Researchers measured Fe3C (298 K) and found that its formation enthalpy is 25.104 kJ/mol.
When UOBr2 (298 K) is measured, the formation enthalpy is -973.6 kJ/mol.
When Co(OH)2 (precipitated) is measured, the formation enthalpy is -539.7 kJ/mol.
When NiSO4 (orthorhombic, 298 K) is measured, the formation enthalpy is -873 kJ/mol.
When KBH4 (298 K) is measured, the formation enthalpy is -227.4 kJ/mol.
When Na2B4O7 (triclinic, 298 K) is measured, the formation enthalpy is -3291 kJ/mol.
Researchers measured Dy2(SeO3)3(H2O)8 (amorphous, octahydrate, water content assumed, 298 K) and found that its formation enthalpy is -5158.4 kJ/mol.
When FeMoO4 (monoclinic, 298 K) is measured, the formation enthalpy is -1060.2 kJ/mol.
Researchers measured VO (298 K) and found that its formation enthalpy is -432 kJ/mol.
Researchers measured FeAl2O4 (cubic, 298 K) and found that its formation enthalpy is -1966.5 kJ/mol.
When BaO (298 K) is measured, the formation enthalpy is -554 kJ/mol.
Researchers measured Mn4N (298 K) and found that its formation enthalpy is -130.5 kJ/mol.
Researchers measured CuCl (cubic) and found that its formation enthalpy is -135 kJ/mol.
When PH4I (298 K) is measured, the formation enthalpy is -69.8 kJ/mol.
Researchers measured KBr (Fm-3m, B1, 298.15 K) and found that its formation enthalpy is -393.8 kJ/mol.
When AsS (α, realgar, 298.15 K) is measured, the formation enthalpy is -31.8 kJ/mol.
When BeSO4(H2O)4 (298 K) is measured, the formation enthalpy is -2423.8 kJ/mol.
Researchers measured VO2 (α, 298 K) and found that its formation enthalpy is -714.1 kJ/mol.
When CaSO4(H2O)0.5 (α, macrocrystalline) is measured, the formation enthalpy is -1576.7 kJ/mol.
Researchers measured Ti0.88Al0.12 (P63/mmc, hcp, 300 K) and found that its formation enthalpy is -14.22 kJ/mol.
When MgCl2(H2O)6 (298 K) is measured, the formation enthalpy is -2497.8 kJ/mol.
When Fe3P (tetragonal) is measured, the formation enthalpy is -163 kJ/mol.
When TlI (298 K) is measured, the formation enthalpy is -123.8 kJ/mol.
Researchers measured Mg5Al2Si3O10(OH)8 (14Å-clinochlore, 298 K) and found that its formation enthalpy is -8857 kJ/mol.
Researchers measured TlNCS (orthorhombic, 298 K) and found that its formation enthalpy is 34 kJ/mol.
Researchers measured PbCl2(NH3)8 and found that its formation enthalpy is -1038.9 kJ/mol.
Researchers measured UOCl3 (298.15 K) and found that its formation enthalpy is -1140 kJ/mol.
Researchers measured NdSe and found that its formation enthalpy is -359.82 kJ/mol.
When KCr(SO4)2(H2O)12 (Pa-3, 298.15 K) is measured, the formation enthalpy is -5788 kJ/mol.
Researchers measured Yb2Se3 (298 K) and found that its formation enthalpy is -965.7 kJ/mol.
When GeO2 (crII, 298.15 K) is measured, the formation enthalpy is -580.2 kJ/mol.
Researchers measured PdBr2 (298 K) and found that its formation enthalpy is -104.2 kJ/mol.